Measured properties

formula & method & resistivity [μΩ cm] \\
\hline
W (Im-3m, bcc, 2000 K) & experiment & 55.7 \\
Al (polycrystal, conductivity, overhead-line conductor grade, 293 K) & experiment & 2.826 \\
Li (polycrystal, 100 K) & experiment & 1.73 \\
Cu (oxygen-free, 99.95%, 293 K) & experiment & 1.71 \\